compound	birefringence (measured)
KAlSi2O6 (leucite, representative value for natural mineral)	0.001
TiO2 (I41/amd, at 589 nm, anatase)	0.07
CaAl4Si2O10(OH)2 (at 589 nm, margarite)	0.01
AlO(OH) (at 589 nm, boehmite (γ))	0.02
Al2O3 (R-3c, at 400 nm, sapphire)	0.0085
BaCO3 (Pnma, at 589 nm, witherite)	0.148
KAlSi2O6 (leucite, average value for the natural mineral)	0.0005
SiO2 (at 589 nm, coesite)	0.01
Na4Ca3Al10O20 (at 589 nm)	0.005
YAlO3 (at 589 nm)	0.017
PbCrO4 (crocoite)	0.37
CaTiSiO5 (at 589 nm, titanite, mean birefringence)	0.141